{"formula": "Y3Al5O12 (297 K)", "source": "experimental", "density [g/cm³]": 4.552}
{"formula": "V2O3 (R-3c, karelianite)", "source": "experimental", "density [g/cm³]": 5.016}
{"formula": "Ca6Al2(SO4)3(OH)12(H2O)26 (ettringite)", "source": "experimental", "density [g/cm³]": 1.75}
{"formula": "Pt (wire, 290 K)", "source": "experimental", "density [g/cm³]": 21.4}
{"formula": "CsF", "source": "experimental", "density [g/cm³]": 4.6}
{"formula": "Rb2SiF6", "source": "experimental", "density [g/cm³]": 3.33}
{"formula": "Mg5(OH)2(H2O)4Si8O20(H2O)4 (C2/m, palygorskite)", "source": "experimental", "density [g/cm³]": 2.2}
{"formula": "CaMoO4 (powellite)", "source": "experimental", "density [g/cm³]": 4.34}
{"formula": "Mg (hcp, 298 K)", "source": "experimental", "density [g/cm³]": 1.7}
{"formula": "RhBr3 (monoclinic)", "source": "experimental", "density [g/cm³]": 5.56}
{"formula": "Pb9Sb8S21 (semseyite, mineral, specific gravity)", "source": "experimental", "density [g/cm³]": 5.8}
{"formula": "Zn (polycrystal, commercial purity, cold rolled, 293 K)", "source": "experimental", "density [g/cm³]": 7.14}
{"formula": "Cu (Fm-3m, fcc, vacuum-cast high-purity copper)", "source": "experimental", "density [g/cm³]": 8.9436}
{"formula": "Co0.504Pd0.496 (composition converted from weight percent, 293 K)", "source": "experimental", "density [g/cm³]": 10.5}
{"formula": "Cs (Im-3m, bcc)", "source": "experimental", "density [g/cm³]": 1.904}
{"formula": "NH4NiCl3(H2O)6 (298 K)", "source": "experimental", "density [g/cm³]": 1.65}
{"formula": "KBr (fcc)", "source": "experimental", "density [g/cm³]": 2.75}
{"formula": "Al2Si4O10(OH)2 (pyrophyllite, monoclinic, given as specific gravity)", "source": "experimental", "density [g/cm³]": 2.84}
{"formula": "Cu7.49SiS5.49I0.51 (cubic, calculated from X-ray cell)", "source": "experimental", "density [g/cm³]": 5.102}
{"formula": "Mg1.86Fe1.08Ca0.06Al2Si3O12 (garnet, 298 K)", "source": "experimental", "density [g/cm³]": 3.839}
{"formula": "SrMoO4 (tetragonal, 298 K)", "source": "experimental", "density [g/cm³]": 4.701}
{"formula": "Bi12GeO20 (cubic, X-ray density)", "source": "experimental", "density [g/cm³]": 9.2}
{"formula": "Ca3Al2P4 (monoclinic, calculated from X-ray cell, 200 K)", "source": "experimental", "density [g/cm³]": 2.474}
{"formula": "MgAl2(SO4)4(H2O)22 (P2/m, pickeringite, from unit cell)", "source": "experimental", "density [g/cm³]": 1.84}